formula, source, refractive index
"K2Ca2V10O28(H2O)19 (at 589 nm, least principal value)", measured, 1.8